Values from experiment

[lab-measured] C (Fd-3m, diamond, synthetic, boron-doped, NA-ND 1.3e16 cm-3, 300 K): hole mobility = 800 cm²/(V s)
[lab-measured] AlAs (F-43m, zincblende, 298 K): hole mobility = 80 cm²/(V s)